Reported measurements

[experimental] BaTiSi3O9 (at 589 nm, benitoite): birefringence = 0.047
[experimental] BaB2O4 (R3c, at 532 nm, β): birefringence = 0.12
[experimental] KMgCl3(H2O)6 (at 589 nm, carnallite): birefringence = 0.028
[experimental] Al2O3 (at 589 nm, corundum, yellow gem sapphire): birefringence = 0.008
[experimental] Cu5(SiO3)4(OH)2 (at 589 nm, shattuckite): birefringence = 0.063
[experimental] MgAl2(PO4)2(OH)2 (lazulite): birefringence = 0.033
[experimental] Al2O3 (R-3c, sapphire, green light, optically negative): birefringence = 0.008
[experimental] MgCl2(H2O)6 (at 589 nm, bischofite): birefringence = 0.034
[experimental] Be3Al2Si6O18: birefringence = 0.01
[experimental] SeO2 (at 589 nm): birefringence = 0.03
[experimental] Be3Al2Si6O18 (beryl, goshenite, colourless gem variety): birefringence = 0.008
[experimental] BaBe2Si2O7 (barylite): birefringence = 0.013
[experimental] Al(OH)3 (at 589 nm, gibbsite): birefringence = 0.019
[experimental] Na2Ca2Al6Si9O30(H2O)8 (at 589 nm, mesolite, gamma minus alpha): birefringence = 0.001
[experimental] ZnO (at 589 nm): birefringence = 0.015
[experimental] Mg3Si2O5(OH)4 (at 589 nm, chrysotile): birefringence = 0.013
[experimental] Fe2O3 (at 671 nm, hematite, lithium light): birefringence = 0.23
[experimental] Al2Be3Si6O18 (beryl, emerald, natural gem with trace Cr and V): birefringence = 0.006
[experimental] NaCaBeSi2O6F (at 589 nm, leucophanite): birefringence = 0.025
[experimental] BeAl2O4 (chrysoberyl, alexandrite, Cr-doped): birefringence = 0.009
[experimental] CdS (at 1500 nm): birefringence = 0.017
[experimental] SiO2 (at 589 nm, α-tridymite): birefringence = 0.004
[experimental] AgGaSe2 (ne < no): birefringence = 0.033
[experimental] TiO2 (P42/mnm, at 450 nm, rutile): birefringence = 0.34